Ca5(PO4)3F (ceramic) | measured | Young's modulus 119 GPa
Al2O3 (ceramic, typical technical ceramic) | measured | Young's modulus 345 GPa
B (thermally formed fibre) | measured | Young's modulus 400 GPa
Si (Fd-3m, diamond, along [100], 298 K) | measured | Young's modulus 130 GPa
Si (film, polycrystalline (polysilicon) MEMS film) | measured | Young's modulus 174 GPa
Zr0.97Y0.06O2.03 (ceramic, tetragonal, 3Y-TZP, 3 mol% yttria) | measured | Young's modulus 220 GPa
Cr3C2 (ceramic, orthorhombic) | measured | Young's modulus 373 GPa
Fe (polycrystal, isotropic value) | measured | Young's modulus 208.2 GPa
(ZrO2)0.98(Y2O3)0.02 (polycrystal, tetragonal, 298 K) | measured | Young's modulus 207 GPa
BaTiO3 (ceramic, piezoelectric ceramic) | measured | Young's modulus 113 GPa
Ti0.61Nb0.39 (polycrystal, annealed 800 °C and water quenched) | measured | Young's modulus 78 GPa
Ti0.75Zr0.25NiSn (polycrystal, half-Heusler, hot-pressed) | measured | Young's modulus 178.2 GPa
BeO (ceramic, typical substrate value) | measured | Young's modulus 310 GPa
Ge (Poisson's ratio taken as 0.33) | measured | Young's modulus 120 GPa
Mg (>99% pure) | measured | Young's modulus 45 GPa
Cd (93 K) | measured | Young's modulus 68.65 GPa